composition & method & formation enthalpy [kcal/mol] \\
\hline
GeTe (298 K) & experiment & -7.8 \\
HfN (298 K) & experiment & -88.2 \\
MnBr2(H2O) & experiment & -164.4 \\
CaO & experiment & -145 \\
Ca3Fe2Si3O12 (andradite) & experiment & -1376.8 \\
Ca3(PO4)2 (298 K) & experiment & -972.4 \\
In2S3 (298 K) & experiment & -85 \\
Fe2SiO4 (298 K) & experiment & -344 \\